Values from experiment

## Y3Al5O12 (300 K)
Measured results
thermal conductivity: 13.4 W/(m K)

## CrSi2 (thermoelectric material)
Measured results
thermal conductivity: 10 W/(m K)